Os (residual resistivity subtracted, 1300 K) | experimental | resistivity 38 μΩ cm
Al (commercial purity) | experimental | resistivity 2.899 μΩ cm